{"formula": "PbBr2 (orthorhombic, 298 K)", "source": "experimental", "formation enthalpy [kJ/mol]": -278.7}
{"formula": "LiFePO4 (triphylite, 298 K)", "source": "experimental", "formation enthalpy [kJ/mol]": -1616}
{"formula": "K2TiSi3O9 (wadeite, 298 K)", "source": "experimental", "formation enthalpy [kJ/mol]": -4395.1}
{"formula": "NbF5 (298 K)", "source": "experimental", "formation enthalpy [kJ/mol]": -1813}
{"formula": "BaMoO3", "source": "experimental", "formation enthalpy [kJ/mol]": -1234}
{"formula": "CaO2 (I4/mmm, C11, 298 K)", "source": "experimental", "formation enthalpy [kJ/mol]": -659}
{"formula": "Ba2TiO4 (298 K)", "source": "experimental", "formation enthalpy [kJ/mol]": -2243}
{"formula": "WCl5 (C2/m, 298 K)", "source": "experimental", "formation enthalpy [kJ/mol]": -513}
{"formula": "LuSn3", "source": "experimental", "formation enthalpy [kJ/mol]": -156.5}
{"formula": "PdCl2 (Pnnm, 298 K)", "source": "experimental", "formation enthalpy [kJ/mol]": -189.9}
{"formula": "ZrO2 (293 K)", "source": "experimental", "formation enthalpy [kJ/mol]": -1100}
{"formula": "CaMg2 (P63/mmc, C14)", "source": "experimental", "formation enthalpy [kJ/mol]": -39.7}